In the laboratory, Au (film, 100 nm unannealed film on Si, defects lower value) shows a plasma energy of 7.84 eV.

In the laboratory, Fe (from infrared Drude fit) shows a plasma energy of 3.94 eV.

In the laboratory, Ag shows a plasma energy of 9.01 eV.

In the laboratory, LaB6 (unscreened, interband contribution separated) shows a plasma energy of 4.3 eV.

According to lab measurements, KC8 (approximate, effective Drude value, E parallel to c, along c) has a plasma energy of 2 eV.

According to lab measurements, CeAl3 (Drude, unrenormalised, above coherence temperature, 10 K) has a plasma energy of 4 eV.

According to lab measurements, CoSi2 has a plasma energy of 5.8 eV.